Values from experiment

WS2 (2s, for S) by measurement -> core-level binding energy 227 eV
La (3s, for La) by measurement -> core-level binding energy 1362 eV
CaCu3Ti3.998Al0.001Nb0.001O12 (ceramic, 2p3/2, Ti4+ component of peak fit, for Ti) by measurement -> core-level binding energy 458.02 eV
Co (2p3/2, for Co, 298 K) by measurement -> core-level binding energy 778.2 eV
In (4p, for In) by measurement -> core-level binding energy 77 eV
Sm (3d5/2, for Sm) by measurement -> core-level binding energy 1083.4 eV
SiC (Si 2p3/2, carbide component, Ar-activated reoxidised surface, for Si) by measurement -> core-level binding energy 101 eV
C (film, graphite, C 1s, graphitic film on 3C-SiC/Si(111), for C) by measurement -> core-level binding energy 284.7 eV
NiO (powder, Ni 2p3/2, lower-energy peak of multiplet, unmilled powder, for Ni) by measurement -> core-level binding energy 853.8 eV
Ni (Ni 2p3/2, referenced to Au 4f 84.0 eV, for Ni) by measurement -> core-level binding energy 852.9 eV
Cu(NO3)2 (Cu 2p1/2, for Cu) by measurement -> core-level binding energy 957 eV
Mo (4p, unresolved doublet, for Mo) by measurement -> core-level binding energy 35.1 eV
Ag (4s, for Ag) by measurement -> core-level binding energy 96.8 eV
Y2O3 (film, Y 3d5/2, C 1s reference at 285 eV, for Y) by measurement -> core-level binding energy 156.3 eV
Na2SO3 (2p3/2, for S) by measurement -> core-level binding energy 166.6 eV
Fe3O4 (2p1/2, peak maximum of mixed Fe2+ and Fe3+, for Fe) by measurement -> core-level binding energy 723.5 eV